[lab-measured] MgTi2O5 (298.15 K): heat capacity = 147 J/(mol K)
[lab-measured] Fe0.65Ni0.35 (Invar, 64Fe-36Ni by mass): heat capacity = 28.4 J/(mol K)
[lab-measured] BeAl2O4 (Pnma, chrysoberyl, Cr-doped (alexandrite)): heat capacity = 104 J/(mol K)
[lab-measured] TiO2 (polymorph not distinguished): heat capacity = 56.7 J/(mol K)
[lab-measured] CsF (Fm-3m, B1, 298.15 K): heat capacity = 52 J/(mol K)
[lab-measured] ZnSO4(H2O)6 (monoclinic, 298 K): heat capacity = 356.8 J/(mol K)
[lab-measured] BiBr3: heat capacity = 108.6 J/(mol K)
[lab-measured] KBr (298 K): heat capacity = 52.51 J/(mol K)